composition, source, heat capacity [J/(mol K)]
WCl4 (298 K), experimental, 130
Cu0.935Ni0.065, experimental, 24
"Al2O3 (R-3c, α, 296 K)", experimental, 81.5
WOCl4 (298 K), experimental, 146.3